Laboratory data

| compound | Seebeck coefficient [μV/K], measured |
|---|---|
| TiC0.81 (298 K) | -10.4 |
| Bi (in the basal plane, 273 K) | -54 |
| K (298 K) | -12.5 |
| Er (minimum of the curve, along c, 25 K) | -3.8 |
| CuAlO2 (film, 2.7e+19 carriers per cm³, delafossite, p-type, 298 K) | 210 |
| MnSi (P213, B20, approximate value) | 40 |
| Ag0.015Sn0.985Se (polycrystal, 8e+18 carriers per cm³, p-type, 773 K) | 344 |
| Cd | 3.5 |
| Bi2Te3 (1.1e+19 carriers per cm³, tetradymite-type, p-type, in the basal plane, 300 K) | 245 |
| W (1000 K) | 17.57 |
| Ru (orientation average, 80 K) | 0.2 |
| Pt (absolute thermopower, smoothed reference values, 673 K) | -12.39 |